Q: What bond length has been measured for NbI4 (Cmc21, α, paired metal atoms along chain, for Nb-Nb)?
A: 3.31 Å.

Task: give the experimental result for Na (for Na-Na).
Answer: bond length 3.708 Å

Task: give the experimental result for Cu3AsS4 (Pmn21, for Cu-S).
Answer: bond length 2.31 Å

Q: What bond length has been measured for H2SO4 (mean S-OH (protonated O) in H2SO4 groups, for S-O)?
A: 1.537 Å.

Task: give the experimental result for Na (for Na-Na).
Answer: bond length 3.7 Å

Task: give the experimental result for Y0.4Pr0.6Ba2Cu3O7 (orthorhombic, Pr-O(2) bond, shared Y/Pr site, for Pr-O).
Answer: bond length 2.4429 Å

Task: give the experimental result for Cs2Re2Cl8(H2O) (anhydrous Re2Cl8 anion in the cell, for Re-Re).
Answer: bond length 2.237 Å

Q: What bond length has been measured for (SeCl3)(AlCl4) (P-1, triclinic, mean, first AlCl4 unit, for Al-Cl)?
A: 2.125 Å.